By experiment, one obtains for Cs0.89Fe3.9Si3.08Al0.02O10(OH)2 (Cs-tetra-ferri-annite, along c, 296 to 708 K) a linear thermal expansion coefficient of 30.9 10⁻⁶/K.
Measurements on Ge (Fd-3m, diamond cubic, 293 K) yield a linear thermal expansion coefficient of 5.74 10⁻⁶/K.
Measurements on Al2O3 (in the basal plane, 273 to 600 K) yield a linear thermal expansion coefficient of 6.52 10⁻⁶/K.
By experiment, one obtains for HfC (Fm-3m, ceramic, NaCl type, 293 to 1273 K) a linear thermal expansion coefficient of 5.6 10⁻⁶/K.
By experiment, one obtains for SiO2 (silicon oxide fibers) a linear thermal expansion coefficient of 0.55 10⁻⁶/K.
By experiment, one obtains for AlN (P63mc, wurtzite, 298 to 473 K) a linear thermal expansion coefficient of 4.03 10⁻⁶/K.
By experiment, one obtains for Ti (α, 293 K) a linear thermal expansion coefficient of 8.6 10⁻⁶/K.
By experiment, one obtains for Zn (100 K) a linear thermal expansion coefficient of 24.5 10⁻⁶/K.
By experiment, one obtains for ZnS (Raytheon standard grade, 473 K) a linear thermal expansion coefficient of 7.7 10⁻⁶/K.
By experiment, one obtains for LiI (223 K) a linear thermal expansion coefficient of 54.9 10⁻⁶/K.
By experiment, one obtains for InAs (298 K) a linear thermal expansion coefficient of 5 10⁻⁶/K.
By experiment, one obtains for LiBr (Fm-3m, rock-salt) a linear thermal expansion coefficient of 49 10⁻⁶/K.
Measurements on PbCl2 (orthorhombic, along b, 298 K) yield a linear thermal expansion coefficient of 39 10⁻⁶/K.
By experiment, one obtains for Pu (γ, along c, 483 to 583 K) a linear thermal expansion coefficient of 84.3 10⁻⁶/K.
Measurements on Al2O3 (polycrystal, 273 to 300 K) yield a linear thermal expansion coefficient of 5.6 10⁻⁶/K.
Measurements on H2O (ice I, in the basal plane, 193 to 213 K) yield a linear thermal expansion coefficient of 40 10⁻⁶/K.
By experiment, one obtains for BaTiO3 (tetragonal, along a) a linear thermal expansion coefficient of 16.8 10⁻⁶/K.
Measurements on BeO (P63mc, wurtzite, 298 to 1273 K) yield a linear thermal expansion coefficient of 10.8 10⁻⁶/K.
By experiment, one obtains for Na a linear thermal expansion coefficient of 71 10⁻⁶/K.
By experiment, one obtains for AlN (ceramic, 298 to 373 K) a linear thermal expansion coefficient of 4.1 10⁻⁶/K.
By experiment, one obtains for Cu0.55Ni0.45 (nominal 55Cu-45Ni alloy, 300 K) a linear thermal expansion coefficient of 16 10⁻⁶/K.
By experiment, one obtains for SiC (hexagonal) a linear thermal expansion coefficient of 5.4 10⁻⁶/K.
Measurements on MgFeTaO5 (pseudobrookite, Cmcm setting, along a, 293 to 1293 K) yield a linear thermal expansion coefficient of 1.9 10⁻⁶/K.
Measurements on WC (296 K) yield a linear thermal expansion coefficient of 4 10⁻⁶/K.
By experiment, one obtains for Y2Fe14B (P42/mnm, above Curie temperature (paramagnetic), along c) a linear thermal expansion coefficient of 12.6 10⁻⁶/K.
Measurements on InSb (293 to 333 K) yield a linear thermal expansion coefficient of 4.9 10⁻⁶/K.
By experiment, one obtains for TaN (hexagonal) a linear thermal expansion coefficient of 3.6 10⁻⁶/K.
Measurements on SiO2 (amorphous, fused quartz, 300 K) yield a linear thermal expansion coefficient of 0.35 10⁻⁶/K.
Measurements on Ag (polycrystal, >99% pure, annealed, 298 K) yield a linear thermal expansion coefficient of 19 10⁻⁶/K.
Measurements on Gd2O3 (approximate, one value for several rare-earth oxides, 933 to 1803 K) yield a linear thermal expansion coefficient of 9.4 10⁻⁶/K.
Measurements on Cr2O3 (373 to 1273 K) yield a linear thermal expansion coefficient of 7.3 10⁻⁶/K.
By experiment, one obtains for GaAs (F-43m, zincblende, 300 K) a linear thermal expansion coefficient of 5.39 10⁻⁶/K.